| Compound | Forbidden gap (eV) |
|---|---|
| CuAlTe₂ | 2.06 |
| Ge₂Sb₂Te₅ | 0.5 |
| In₄Te₃ | 0.48 |
| LaTe | 0 |